Laboratory data

Measurements on Au (average over surfaces) yield a work function of 4.89 eV.
By experiment, one obtains for YB12 (298 K) a work function of 4.59 eV.
Measurements on Ce (fcc) yield a work function of 2.84 eV.
Measurements on ZnO (Al-doped) yield a work function of 4.5 eV.
By experiment, one obtains for TiO (film, polycrystalline thin film) a work function of 4.7 eV.
By experiment, one obtains for Ni (Richardson value with A = 1380 A/cm2K2) a work function of 5.03 eV.
By experiment, one obtains for Li (polycrystal) a work function of 3.1 eV.
Measurements on C (graphene, CVD graphene, before chemical doping) yield a work function of 4.2 eV.
Measurements on W (effective Richardson-Dushman value, from emission slope) yield a work function of 4.5327 eV.
Measurements on GaN yield a work function of 4.1 eV.
Measurements on CeB6 (cubic, effective thermionic (Richardson) work function) yield a work function of 2.59 eV.
By experiment, one obtains for Li a work function of 3 eV.
Measurements on Mo (Im-3m, bcc) yield a work function of 4.26 eV.
By experiment, one obtains for LaB6 (approximate, [001]-oriented thermionic emitter rod) a work function of 2.5 eV.
Measurements on W ((111) face, bcc) yield a work function of 4.39 eV.
Measurements on Er (polycrystal) yield a work function of 3 eV.
By experiment, one obtains for Sn a work function of 4.64 eV.
By experiment, one obtains for K (average over several experimental determinations) a work function of 2.22 eV.
By experiment, one obtains for Cu a work function of 4.65 eV.
Measurements on SrS (effective work function, 1113 to 1313 K) yield a work function of 2.54 eV.
By experiment, one obtains for Cr (average value) a work function of 4.6 eV.
Measurements on W (polycrystal, effective value, rolled ribbon with (100) texture tilted about 5 deg, 1574 K) yield a work function of 4.54 eV.
By experiment, one obtains for Cd (film, film on tantalum) a work function of 4.22 eV.
By experiment, one obtains for Fe (film, unannealed film condensed at 80 K) a work function of 4.1 eV.
By experiment, one obtains for Pt (clean surface in vacuum) a work function of 5.65 eV.
Measurements on Re yield a work function of 4.92 eV.
Measurements on Fe (γ) yield a work function of 4.31 eV.
Measurements on Ir (thermionic) yield a work function of 5.27 eV.
Measurements on Cr (polycrystal) yield a work function of 4.6 eV.
Measurements on C (graphite, catalyst support) yield a work function of 4.8 eV.
By experiment, one obtains for W ((116) face, from Richardson plot) a work function of 4.39 eV.
By experiment, one obtains for V2O5 a work function of 6.8 eV.